Measured properties

By experiment, one obtains for Rh a pressure derivative of the bulk modulus of 4.5.

Measurements on Fe0.986C0.014 (P63/mmc, hcp, equation-of-state fit extrapolated to zero pressure) yield a pressure derivative of the bulk modulus of 5.19.

Measurements on Au (isothermal, 298 K) yield a pressure derivative of the bulk modulus of 6.51.

By experiment, one obtains for Li a pressure derivative of the bulk modulus of 3.3.

Measurements on KCl (adiabatic) yield a pressure derivative of the bulk modulus of 5.35.

By experiment, one obtains for C (fcc C70) a pressure derivative of the bulk modulus of 16.

By experiment, one obtains for NaCl (Fm-3m, rock salt, adiabatic modulus, isothermal pressure derivative, 298 K) a pressure derivative of the bulk modulus of 5.38.

Measurements on InP (Fm-3m, NaCl, high-pressure phase, extrapolated to zero pressure) yield a pressure derivative of the bulk modulus of 1.6.